Values from experiment

- Al2O3 (ceramic, 99% purity): Young's modulus (measured) 382 GPa
- TiC (face centered cubic, 298 K): Young's modulus (measured) 476 GPa
- Zr0.9Y0.2O2.1 (cubic, yttria-stabilized zirconia, 10 mol% Y2O3, at kHz frequency, along [110], 300 K): Young's modulus (measured) 179 GPa
- TiB2 (ceramic, typical polycrystalline ceramic, density 4.48 g/cm3): Young's modulus (measured) 522 GPa
- Mg (P63/mmc, polycrystal, hcp, dynamic, 99.80% purity, 293 K): Young's modulus (measured) 45 GPa
- Bi2S2.91Cl0.09 (polycrystal, orthorhombic, >90% dense, textured, 298 K): Young's modulus (measured) 43.6 GPa
- Ag (300 K): Young's modulus (measured) 81.4 GPa
- Rh: Young's modulus (measured) 372.3 GPa
- W (same in all directions): Young's modulus (measured) 390 GPa
- MnSi1.73: Young's modulus (measured) 182 GPa
- SiC (alpha, 293 K): Young's modulus (measured) 476 GPa
- Se (helical chain, along c, 300 K): Young's modulus (measured) 51 GPa
- Cd (P63/mmc, close-packed hexagonal): Young's modulus (measured) 55 GPa
- Au (Fm-3m, fcc): Young's modulus (measured) 79 GPa
- Mo (continuous filament): Young's modulus (measured) 359 GPa
- Mg (hcp): Young's modulus (measured) 43.8 GPa
- Cu (polycrystal, wrought, oxygen-free, annealed, 298 K): Young's modulus (measured) 117 GPa
- Fe (298 K): Young's modulus (measured) 210.84 GPa
- Ag (fully annealed bulk, 300 K): Young's modulus (measured) 81.4 GPa
- UO2 (ceramic, sample density 10.37 g/cm3, 298 K): Young's modulus (measured) 192.9 GPa
- Cu50Zr50 (amorphous): Young's modulus (measured) 83.5 GPa
- SiO2 (amorphous, ordinary silica fibre): Young's modulus (measured) 73.1 GPa
- Cu57Zr43 (amorphous): Young's modulus (measured) 74.48 GPa
- Zr (hcp): Young's modulus (measured) 94.8 GPa